Measured properties

When Tl (P63/mmc, hcp) is measured, the Poisson's ratio is 0.454.
Researchers measured Be and found that its Poisson's ratio is 0.02.
When RbCl (Fm-3m, rock salt, Hill average of single-crystal elastic constants, 300 K) is measured, the Poisson's ratio is 0.296.
Researchers measured ZnS (sphalerite, isotropic polycrystalline average) and found that its Poisson's ratio is 0.31.